According to lab measurements, MgB3O3(OH)5(H2O)5 (inderite) has a birefringence of 0.018.

In the laboratory, ZnCO3 (at 589 nm, smithsonite, uniaxial negative) shows a birefringence of 0.225.